compound	diffusion prefactor D0 (measured) [cm²/s]
Ni (Fm-3m, fcc, for H)	0.0048
Fe (Fm-3m, gamma, chemical diffusion, solid solution range, for P, 1523 to 1623 K)	28.3
Cd (hcp, self-diffusion, for Cd, along c)	0.05
Ta (polycrystal, for S, 2243 to 2383 K)	100
Ni (dilute solute, for Mn)	7.5
Ca5(PO4)3F (fluorapatite, high-temperature term of two-term fit, for Ca, in the basal plane, 1000 to 1800 K)	1.28e+08
CdS (interstitial, near 400 C, for Cu, 673 K)	0.0002
Ti (polycrystal, β, first of two listed Arrhenius terms, for Ti, 1173 to 1813 K)	0.000358
Fe (Im-3m, α, paramagnetic range, for Fe, 1040.65 to 1157 K)	2.01
Zr (α, for H, 330 to 970 K)	0.04
KCl (vacancy pair component, for Cl, 816 to 1020 K)	133
Al (interdiffusion, 1.0 at.% Ag, for Ag, 773 to 868 K)	0.3
Ta (for C)	0.0061
GaAs (doubly charged vacancy term, scales as (n/ni)^2, value at n = ni, for Sn)	800
U0.7Zr0.3 (γ, chemical interdiffusion, for U-Zr, 1223 to 1348 K)	3.5e-05
Ge (for Fe, 1048 to 1203 K)	0.13
Ta (Im-3m, bcc, dilute limit, for T)	0.00037
Li (monovacancy term of two-exponential fit, for Li)	0.038
GaAs (for Sn, 1073 to 1273 K)	1e-05
Si (low Ge content, unstrained, for Ge)	103000
Co (for Fe, 1081 to 1396 K)	0.34
Sn (polycrystal, for Zn, 363 to 505 K)	0.0059
Fe0.982V0.018 (bcc, paramagnetic, linear Arrhenius region above about 900 C, tentative, for Fe)	1.3
Fe0.9947V0.0053 (polycrystal, γ, paramagnetic, for Fe, 1373 to 1573 K)	1.46
Ge (for Fe, 973 to 1173 K)	0.13
Co0.806Ni0.194 (for Ni, 1436 to 1683 K)	1.89
KCl (for Cl, 770 to 1010 K)	178
Ni (Fm-3m, fcc, 0.2-0.9 at.% Ti, for Ti, 1373 to 1553 K)	0.86
Hf (α, sample contains 2.1% Zr, for Hf, in the basal plane, 1493 to 1883 K)	0.28
Fe (Im-3m, bcc, for C)	0.004
Li (for Na, 317 to 435 K)	0.44
Au (for Au, 900 to 1200 K)	0.031